## Zr (P63/mmc, α, to ω phase, under shock loading, approximate, depends on oxygen impurity)
Measured results
transition pressure: 7 GPa

## FeO (powder, cubic, to rhombohedral, nonstoichiometric wüstite)
Measured results
transition pressure: 12 GPa